Laboratory data

According to lab measurements, InAs (zone-centre band edge, estimated for 0 K, 0 K) has an electron mass of 0.023 m_e. According to lab measurements, PbTe (Fm-3m, rock salt, density-of-states, total of all valleys, 298 K) has an electron mass of 0.13 m_e. In the laboratory, CdSe (perpendicular mass, used for density of states, in the basal plane) shows an electron mass of 0.13 m_e. In the laboratory, InSb (3.5e+17 carriers per cm³, n-type, heavily doped, at Fermi level) shows an electron mass of 0.023 m_e. According to lab measurements, GaSb (F-43m, zincblende) has an electron mass of 0.0412 m_e. According to lab measurements, GaAs (Γ minimum) has an electron mass of 0.067 m_e. According to lab measurements, KI (Fm-3m, NaCl structure, band mass, not polaron mass) has an electron mass of 0.398 m_e. In the laboratory, SiC (P63mc, 4H, along M-Γ) shows an electron mass of 0.58 m_e. According to lab measurements, PbTe (Fm-3m, rock salt, L valley, transverse, 4.2 K) has an electron mass of 0.022 m_e. According to lab measurements, SiC (F-43m, 3C, transverse) has an electron mass of 0.22 m_e. In the laboratory, InGaZnO4 (amorphous, film, degenerate n-type) shows an electron mass of 0.34 m_e. In the laboratory, SiC (P63mc, 4H, along M-K) shows an electron mass of 0.31 m_e. In the laboratory, GaP (n-type, at 337 um wavelength, transverse, 80 to 100 K) shows an electron mass of 0.252 m_e. According to lab measurements, Ar (solid, from Wannier series of methyl iodide impurity) has an electron mass of 0.45 m_e. In the laboratory, InAs0.9P0.1 (polycrystal, 9.7e+15 carriers per cm³, n-type, 300 K) shows an electron mass of 0.03 m_e. In the laboratory, Bi2Te3 (R-3m, 5e+18 carriers per cm³, density-of-states, from transport) shows an electron mass of 0.32 m_e. According to lab measurements, ZnSe (F-43m, zincblende) has an electron mass of 0.13 m_e. According to lab measurements, PbTe (band edge, L valley, T <= 8 K, transverse) has an electron mass of 0.0202 m_e. According to lab measurements, SiC (P63mc, 4H, conductivity) has an electron mass of 0.36 m_e. According to lab measurements, CdS (P63mc, wurtzite, in the basal plane) has an electron mass of 0.19 m_e. In the laboratory, BaSnO3 (film, La-doped, extrapolated to conduction band minimum) shows an electron mass of 0.19 m_e. According to lab measurements, InP (Γ valley) has an electron mass of 0.08 m_e. In the laboratory, InAs (film, 8.5e+18 carriers per cm³, heavily doped, vapor deposited, 300 K) shows an electron mass of 0.066 m_e. In the laboratory, SrTiO3 (density-of-states, degenerate n-type) shows an electron mass of 1.3 m_e. According to lab measurements, PbTe (from low-temperature measurements, longitudinal) has an electron mass of 0.24 m_e. In the laboratory, CdSe (P63mc, wurtzite, density-of-states, 300 K) shows an electron mass of 0.12 m_e. According to lab measurements, Ge (L minimum, transverse) has an electron mass of 0.082 m_e. In the laboratory, CdSb (lightly doped, 300 K) shows an electron mass of 0.16 m_e. In the laboratory, InSe shows an electron mass of 0.143 m_e. In the laboratory, ZnS (hexagonal) shows an electron mass of 0.28 m_e. In the laboratory, ZnO (P63mc, wurtzite) shows an electron mass of 0.32 m_e. In the laboratory, PbTe (Fm-3m, NaCl type, <111> conduction band ellipsoids, perpendicular to ellipsoid axis, transverse, 4.2 K) shows an electron mass of 0.025 m_e.